Values from experiment

composition	unit cell (lab-measured)
GdFe1.4Al0.6 (P63/mmc, MgZn2 type (C14))	a = 5.35 Å, c = 8.65 Å
Mo2C (α, orthorhombic, 67.5 at.% Mo)	a = 4.733 Å, b = 6.042 Å, c = 5.202 Å
Ca (P63/mmc, hcp, 773 K)	a = 3.97 Å, c = 6.49 Å
ThMoB4 (ThMoB4 type)	a = 7.481 Å, b = 9.658 Å, c = 3.771 Å
SiC (4H)	c = 10.08 Å
NiO (pseudocubic cell, slight rhombohedral distortion neglected, near-stoichiometric, 298 K)	a = 4.176 Å
InMg (P4/mmm, L1_0, face-centred tetragonal cell)	a = 4.58 Å
Pb3(CO3)2(OH)2 (hydrocerussite)	a = 9.106 Å
N2 (β, hexagonal, 50 K)	a = 4.036 Å, c = 6.63 Å
CeFe4P12 (Im-3, filled skutterudite)	a = 7.792 Å
KFe3(FeSi3O10)(OH)2 (ferriannite)	a = 5.43 Å, b = 9.404 Å, c = 10.341 Å
Mn (Fm-3m, γ, fcc, above 1079 C)	a = 3.86 Å
MnDy4Se7	a = 13.19 Å, b = 3.95 Å, c = 11.99 Å
BiVO4 (clinobisvanite, I2/a setting)	a = 5.186 Å, b = 11.708 Å, c = 5.1 Å
LaSbTe3 (R-3m, Bi2Te2S type)	a = 4.42 Å
Cu2NiSn (Fm-3m, D0_3)	a = 5.984 Å
Pr2Ni7 (R-3m, powder, Gd2Co7 type)	a = 5.015 Å, c = 36.64 Å
Ca8(B6O11)3Cl4(H2O)4 (hilgardite)	a = 11.37 Å
InFeZnO4 (R-3m, (1,1)-type)	a = 3.326 Å
AgPbAsS3 (marrite, monoclinic)	c = 5.985 Å
Bi2Te3 (hexagonal)	a = 4.383 Å, c = 30.487 Å
Bi2.5Na2.5(NH4)2(SO4)6(H2O) (campostriniite, natural sample, some K replacing NH4)	a = 17.748 Å, b = 6.982 Å, c = 18.221 Å
CaAl4O7 (grossite)	a = 12.897 Å, b = 8.879 Å, c = 5.454 Å
PdSn (MnP type (B31))	a = 3.87 Å, b = 6.13 Å, c = 6.32 Å
YAuIn (P-62m, Fe2P type)	a = 7.691 Å, c = 3.909 Å
Nb0.67Ti0.33 (cubic, arc-melted, annealed 600-750 C)	a = 3.282 Å
MnNi1.5Ge0.5 (Laves λ2)	a = 6.762 Å
GeSe (orthorhombic)	a = 4.4 Å, b = 10.82 Å, c = 3.85 Å
ThFe2Ge2 (I4/mmm, ThCr2Si2 type)	a = 4.098 Å, c = 10.222 Å
Gd3Fe28.0Cr1.0H4.2 (powder)	a = 10.664 Å, b = 8.58 Å, c = 9.724 Å
CrCl2 (orthorhombic distorted rutile)	a = 6.64 Å, b = 5.98 Å, c = 3.48 Å
BiI3 (P-31m, bimolecular hexagonal cell)	a = 7.5 Å, c = 6.9 Å